Researchers measured C (graphite, C 1s, for C) and found that its core-level binding energy is 284.6 eV.

Researchers measured Fe0.35Co0.35Ge0.30 (amorphous, film, 2p3/2, Fe3+ component, for Fe) and found that its core-level binding energy is 710.7 eV.